Reported measurements

Si (Hall, 300 K) was studied experimentally, and its electron mobility equals 1880 cm²/(V s).
As measured, Si (amorphous, film, donor hopping, glow-discharge film, P-doped and B-compensated, donors 3.0e18 cm-3, drift, 298 K) is found to have an electron mobility of 0.0005 cm²/(V s).
As measured, CdSe (P63mc, wurtzite, 300 K) is found to have an electron mobility of 600 cm²/(V s).
As measured, KCl is found to have an electron mobility of 3 cm²/(V s).
ZnO was studied experimentally, and its electron mobility equals 155 cm²/(V s).
GaAs (film, 6.3e+14 carriers per cm³, n-type OMCVD epilayer, carriers given as ND-NA, 77 K) was studied experimentally, and its electron mobility equals 59900 cm²/(V s).
Ga0.47In0.53As (film, 2e+14 carriers per cm³, nominally undoped n-type MOCVD epilayer on InP, nearly lattice-matched, Hall, 300 K) was studied experimentally, and its electron mobility equals 13000 cm²/(V s).
MoS2 (n-type) was studied experimentally, and its electron mobility equals 100 cm²/(V s).
InP (1e+17 carriers per cm³, n-type, carriers is donor doping, 300 K) was studied experimentally, and its electron mobility equals 3200 cm²/(V s).
As measured, ZnO (film, 8e+20 carriers per cm³, Al-doped, sputtered, Hall) is found to have an electron mobility of 20 cm²/(V s).
GaAs (film, 5.5e+14 carriers per cm³, n-type OMCVD epilayer, carriers given as ND-NA, 77 K) was studied experimentally, and its electron mobility equals 56700 cm²/(V s).
As measured, GaN (2H) is found to have an electron mobility of 900 cm²/(V s).
As measured, BN (F-43m, 1e+19 carriers per cm³, zincblende, approximate, doping about 1e19 cm-3, 300 K) is found to have an electron mobility of 30 cm²/(V s).
GaP (6e+14 carriers per cm³, undoped, solution-grown, usually compensated, 300 K) was studied experimentally, and its electron mobility equals 200 cm²/(V s).
As measured, WO3 is found to have an electron mobility of 6.5 cm²/(V s).
Ge (diamond structure, 298 K) was studied experimentally, and its electron mobility equals 3800 cm²/(V s).
Mg2Si (8e+16 carriers per cm³, n-type, Hall, 298 K) was studied experimentally, and its electron mobility equals 406 cm²/(V s).
As measured, InP (2e+16 carriers per cm³, n-type, as-grown LEC, Hall, 300 K) is found to have an electron mobility of 3550 cm²/(V s).
As measured, CdTe (n-type, maximum versus temperature, impurity-limited below, Hall, 170 K) is found to have an electron mobility of 1200 cm²/(V s).
ZnO (1e+14 carriers per cm³, approximate, weakly n-type, Li about 3e16 cm-3, 298 K) was studied experimentally, and its electron mobility equals 150 cm²/(V s).
As measured, Ga2O3 (C2/m, film, 1.2e+18 carriers per cm³, β, Si-doped (010) homoepitaxial film, approximate value, Hall, 298 K) is found to have an electron mobility of 72 cm²/(V s).
As measured, MoS2 (P63/mmc, 2H, n-type) is found to have an electron mobility of 100 cm²/(V s).
As measured, C is found to have an electron mobility of 1893 cm²/(V s).
As measured, HgTe is found to have an electron mobility of 30000 cm²/(V s).